Values from experiment

Researchers measured (NH4)2BeF4 (improper ferroelectric, to incommensurate phase) and found that its ferroelectric Curie temperature is 177 K.
Researchers measured K0.95Li0.05Ta0.34Nb0.66O3 (heating run, unpoled) and found that its ferroelectric Curie temperature is 478 K.
Researchers measured K3Li2Nb5O15 (tungsten bronze type) and found that its ferroelectric Curie temperature is 693 K.
Researchers measured BaTiO3 (cubic to tetragonal, first order) and found that its ferroelectric Curie temperature is 393 K.
Researchers measured Zn0.91Li0.09O (P63mc, ceramic, wurtzite) and found that its ferroelectric Curie temperature is 470 K.
When Cd2Nb2O7 (pyrochlore, ferroelectric behaviour disappears above this) is measured, the ferroelectric Curie temperature is 185 K.
When KNbO3 (ceramic, 97% dense) is measured, the ferroelectric Curie temperature is 688 K.
Researchers measured Bi2NiMnO6 (B-site ordered double perovskite) and found that its ferroelectric Curie temperature is 485 K.